In the laboratory, Mg2SiO4 (olivine) shows a unit cell of a = 10.26 Å, b = 6 Å, c = 4.77 Å. In the laboratory, CuCl (P63mc, wurtzite, 298 K) shows a unit cell of a = 3.91 Å, c = 6.42 Å. According to lab measurements, Na3GaF6 (cryolite type) has a unit cell of a = 5.47 Å, b = 5.68 Å, c = 7.88 Å. According to lab measurements, CsMoF7 (cubic) has a unit cell of a = 5.36 Å. According to lab measurements, LiNbO3 (film, strained film on c-plane sapphire, grown at 640 C, uncertainty 0.06 A, 298 K) has a unit cell of a = 5.2 Å. In the laboratory, SrSn0.4Fe0.6O3 (Pm-3m, powder, cubic perovskite, oxygen-deficient) shows a unit cell of a = 3.967 Å. According to lab measurements, TiAs (P63/mmc, α, TiAs type, 298 K) has a unit cell of a = 3.642 Å, c = 12.064 Å. In the laboratory, Pt3Zn (Pm-3m, L1_2, stable below about 800 C) shows a unit cell of a = 3.89 Å.